The band gap is 1.7 eV in Re₆S₈Br₂, against 1.5 eV in chromium sulfur bromide (CrSBr).

LaOCuS exhibits a band gap of about 3.1 eV.

Eg(palladium phosphide sulfide (PdPS)) = 1.4 eV.